Values from experiment

SrO (298 K) by measurement -> formation enthalpy -591.3 kJ/mol
Cu2Sn4S9 (298 K) by measurement -> formation enthalpy -650.9 kJ/mol
Cs2O (298 K) by measurement -> formation enthalpy -345.8 kJ/mol
OsS2 (cubic, 298 K) by measurement -> formation enthalpy -145 kJ/mol
As2O3 (298 K) by measurement -> formation enthalpy -655.2 kJ/mol
Ca12Al14O33 (298 K) by measurement -> formation enthalpy -19430 kJ/mol
H2N2O2 (solid, nitramide, 298 K) by measurement -> formation enthalpy -89.5 kJ/mol
Al(OH)3 (298 K) by measurement -> formation enthalpy -1277 kJ/mol
As2O3 (Fd-3m, arsenolite, 298 K) by measurement -> formation enthalpy -657.06 kJ/mol
B2O3 (amorphous, 298 K) by measurement -> formation enthalpy -1254.8 kJ/mol
XeF4 (solid, 298 K) by measurement -> formation enthalpy -250 kJ/mol
CuCl2(H2O)2 (Pmna, 298 K) by measurement -> formation enthalpy -808 kJ/mol